Q: What unit cell has been measured for Zn3P2 (Zn3P2 type)?
A: a = 8.11 Å, c = 11.47 Å.

Q: What unit cell has been measured for Li(N2H5)SO4 (orthorhombic)?
A: a = 8.97 Å, b = 9.91 Å, c = 5.18 Å.

Q: What unit cell has been measured for Mo2C (β, hexagonal)?
A: a = 3 Å.

Task: give the experimental result for HoOs4P12 (Im-3, filled skutterudite).
Answer: unit cell a = 8.06 Å

Task: give the experimental result for Pb2Ca6(SO4)2(OH)2Mn(Si3O9)2(H2O)4 (roeblingite).
Answer: unit cell a = 13.21 Å, b = 8.29 Å, c = 13.09 Å

Task: give the experimental result for Tl2SiF6 (J1_1 (K2PtCl6 type)).
Answer: unit cell a = 8.6 Å

Q: What unit cell has been measured for SmRh3 (P63/mmc, CeNi3 type)?
A: c = 17.43 Å.

Task: give the experimental result for La3Ni4Ge4 (U3Ni4Si4 type).
Answer: unit cell a = 4.22 Å, b = 4.23 Å, c = 24.16 Å

Task: give the experimental result for FeO(OH) (goethite).
Answer: unit cell a = 4.62 Å, b = 9.95 Å, c = 3.01 Å

Task: give the experimental result for Ca2VO4Cl (spodiosite type, orthorhombic).
Answer: unit cell a = 6.31 Å, b = 7.14 Å, c = 11.05 Å

Q: What unit cell has been measured for U0.33H2(UO2)2(SiO4)2(H2O)10 (swamboite)?
A: a = 17.64 Å, b = 21 Å, c = 20.12 Å.

Task: give the experimental result for Mg3Nd (β' fcc, semicoherent plate precipitates in Mg alloy).
Answer: unit cell a = 7.36 Å